Reported measurements

As measured, Ni (unmagnetised, hard, 293 K) is found to have a bulk modulus of 188 GPa.
As measured, GaN (P63mc, wurtzite) is found to have a bulk modulus of 188 GPa.
As measured, HgAl2Se4 (I-4, defect chalcopyrite, second-order Birch-Murnaghan fit) is found to have a bulk modulus of 66 GPa.
As measured, Zr (zero-temperature value, 0 K) is found to have a bulk modulus of 97 GPa.
As measured, Pb0.824Tl0.176 (from single-crystal elastic constants, 77 K) is found to have a bulk modulus of 45 GPa.
As measured, Al is found to have a bulk modulus of 75 GPa.
MgY (Pm-3m, Voigt average from measured stiffnesses) was studied experimentally, and its bulk modulus equals 42 GPa.
As measured, Mg0.9490Li0.0510 (hexagonal, derived from measured stiffnesses, Voigt and Reuss averages equal, 298 K) is found to have a bulk modulus of 35 GPa.
K (adiabatic, 288 K) was studied experimentally, and its bulk modulus equals 3.4 GPa.
As measured, Bi0.5Sb1.5Te3 (initial sample before powdering, 4 mass% excess Te) is found to have a bulk modulus of 44 GPa.
As measured, Ca (Fm-3m, fcc, annealed, 298 K) is found to have a bulk modulus of 17 GPa.
As measured, NaBrO3 (298 K) is found to have a bulk modulus of 31 GPa.
Y was studied experimentally, and its bulk modulus equals 41 GPa.
As measured, CaTiSiO5 (C2/c, titanite A2/a, isothermal, high-pressure A2/a phase, fit to data above 3.6 GPa, K' fixed at 4) is found to have a bulk modulus of 131 GPa.
Sn was studied experimentally, and its bulk modulus equals 55 GPa.
As measured, CeB6 (Pm-3m, CsCl-type) is found to have a bulk modulus of 182 GPa.